Measured properties

According to lab measurements, Se (P3121, trigonal) has a density of 4.8 g/cm³.